{"formula": "ZnO (P63mc, wurtzite, one of two listed values)", "source": "measured", "refractive index": 2}
{"formula": "TlCl", "source": "measured", "refractive index": 2.2}
{"formula": "Cu3(IO3)6(H2O)2 (at 589 nm, middle principal value)", "source": "measured", "refractive index": 1.9}
{"formula": "CsI (infrared window)", "source": "measured", "refractive index": 1.7}
{"formula": "SiO2 (quartz, millimetre-wave frequencies; birefringent crystal, least principal value)", "source": "measured", "refractive index": 2.1}
{"formula": "LiAlOHPO4 (at 589 nm, least principal value)", "source": "measured", "refractive index": 1.6}
{"formula": "TiO2 (film, at 550 nm, coating material, approximate wavelength (visible))", "source": "measured", "refractive index": 2.4}
{"formula": "Si (infrared, approximate)", "source": "measured", "refractive index": 3.5}